Reported measurements

Researchers measured Al2O3 (film, indicative value, depends on deposition) and found that its refractive index is 1.62.
Researchers measured Zn2SiO4 (R-3, at 589 nm, willemite, greatest principal value) and found that its refractive index is 1.723.
When SnO2 (at 589 nm, cassiterite, anisotropic crystal) is measured, the refractive index is 2.
When Ca(VO)2(PO4)2(H2O)5 (at 589 nm, sincosite, greatest principal value) is measured, the refractive index is 1.693.
Researchers measured LiF (at 84.34 nm) and found that its refractive index is 1.17.
Researchers measured NaF (transparent region) and found that its refractive index is 1.3.
When Si (film, typical average for coatings) is measured, the refractive index is 3.5.
When Cu (at 600 nm) is measured, the refractive index is 0.136.
When RbV(SO4)2(H2O)12 (at 589 nm, alum) is measured, the refractive index is 1.469.
Researchers measured Ca5(AsO3OH)2(AsO4)2(H2O)9 (P-1, at 589 nm, ferrarisite, greatest principal value) and found that its refractive index is 1.585.
Researchers measured LiIO3 (at 1060 nm, in the basal plane) and found that its refractive index is 1.85.
When As40S60 (amorphous, film, at 632.8 nm, after light exposure, film under 100 nm thick) is measured, the refractive index is 2.622.